Values from experiment

## TiO2 (brookite, natural sample, along a, 298 to 898 K)
Measured results
linear thermal expansion coefficient: 6.7 10⁻⁶/K

## Al2O3 (polycrystal, hexagonal, 273 to 473 K)
Measured results
linear thermal expansion coefficient: 6.5 10⁻⁶/K

## Th0.6Gd0.4O1.8 (293 to 1473 K)
Measured results
linear thermal expansion coefficient: 8.68 10⁻⁶/K

## Ti (commercial purity)
Measured results
linear thermal expansion coefficient: 8.82 10⁻⁶/K

## Mg (mean over range, 273 to 373 K)
Measured results
linear thermal expansion coefficient: 26 10⁻⁶/K

## U3Si2 (P4/mbm, tetragonal, 298 to 873 K)
Measured results
linear thermal expansion coefficient: 14.43 10⁻⁶/K

## Lu2SiO5 (monoclinic C, along c)
Measured results
linear thermal expansion coefficient: 7.4 10⁻⁶/K

## CdLi (600 K)
Measured results
linear thermal expansion coefficient: 47 10⁻⁶/K

## AgCl (473 K)
Measured results
linear thermal expansion coefficient: 34.59 10⁻⁶/K

## Pt0.9Ir0.1 (nominal 10% Ir by weight, 273 to 373 K)
Measured results
linear thermal expansion coefficient: 8.87 10⁻⁶/K

## Si3N4 (ceramic, hot-pressed, 273 to 1273 K)
Measured results
linear thermal expansion coefficient: 3.2 10⁻⁶/K

## CdS (polycrystal, pressed, 300 K)
Measured results
linear thermal expansion coefficient: 4.2 10⁻⁶/K

## SiO2 (β2 tridymite, mean from 25 C, includes lower transitions, 298 to 436 K)
Measured results
linear thermal expansion coefficient: 31.9 10⁻⁶/K

## Pt (673 K)
Measured results
linear thermal expansion coefficient: 9.5 10⁻⁶/K

## Na3.3Zr2Si2.3P0.7O12 (NaSICON, along c, 298 to 1273 K)
Measured results
linear thermal expansion coefficient: 13.21 10⁻⁶/K

## Zn (rolled, 293 to 373 K)
Measured results
linear thermal expansion coefficient: 31.1 10⁻⁶/K

## Al2O3 (ceramic, 99.9% pure, translucent, 73 to 298 K)
Measured results
linear thermal expansion coefficient: 3.4 10⁻⁶/K

## TiSi (293 to 643 K)
Measured results
linear thermal expansion coefficient: 8.8 10⁻⁶/K

## SiO2 (amorphous, fibres)
Measured results
linear thermal expansion coefficient: 0.55 10⁻⁶/K

## CaO (Fm-3m, NaCl type, mean coefficient on heating, labelled alpha-1000)
Measured results
linear thermal expansion coefficient: 13.6 10⁻⁶/K

## PbTe (300 K)
Measured results
linear thermal expansion coefficient: 19.6 10⁻⁶/K

## SiO2 (amorphous, silica glass, 296 K)
Measured results
linear thermal expansion coefficient: 0.5 10⁻⁶/K

## SiC (ceramic, sintered)
Measured results
linear thermal expansion coefficient: 4.2 10⁻⁶/K

## Bi (273 to 373 K)
Measured results
linear thermal expansion coefficient: 13 10⁻⁶/K

## YBa2Cu3O7 (nominal oxygen content, along a, 298 to 873 K)
Measured results
linear thermal expansion coefficient: 11 10⁻⁶/K

## HgBr (along c, 100 K)
Measured results
linear thermal expansion coefficient: 4.8 10⁻⁶/K

## CaCO3 (R-3c, calcite, along a, 297 to 1173 K)
Measured results
linear thermal expansion coefficient: -3.2 10⁻⁶/K

## FeO (mean value)
Measured results
linear thermal expansion coefficient: 12.2 10⁻⁶/K

## GdVO4 (I41/amd, zircon, along a, 298 to 813 K)
Measured results
linear thermal expansion coefficient: 2.16 10⁻⁶/K

## U (β, in the basal plane, 935 to 1045 K)
Measured results
linear thermal expansion coefficient: 23.7 10⁻⁶/K

## ZnSe (polycrystal, standard CVD)
Measured results
linear thermal expansion coefficient: 7.57 10⁻⁶/K

## Mo (293 to 1866 K)
Measured results
linear thermal expansion coefficient: 6.65 10⁻⁶/K